Measured properties

[experimental] Al2O3 (sapphire): Young's modulus = 386 GPa
[experimental] Cu (polycrystal, drawn wire): Young's modulus = 122.1 GPa
[experimental] Ti (unalloyed commercial titanium, 298 K): Young's modulus = 107 GPa
[experimental] Ti0.6754Nb0.2761Zr0.0486 (Im-3m, polycrystal, β (bcc), composition converted from wt%): Young's modulus = 65 GPa